composition & method & density [g/cm³] \\
\hline
KNiF3 (perovskite) & experiment & 3.99 \\
TlB(CN)4 (tetragonal, calculated from X-ray cell) & experiment & 2.895 \\
KNO3 & experiment & 2.08 \\
Na2ZrSi3O9(H2O)2 (catapleiite) & experiment & 2.72 \\
NpBr3 (α, hexagonal) & experiment & 6.62 \\
NH4H2PO4 (I-42d, tetragonal) & experiment & 1.799 \\
ZrB2 & experiment & 6.118 \\
CoI2(NH3)6 (cubic, 298 K) & experiment & 2.096 \\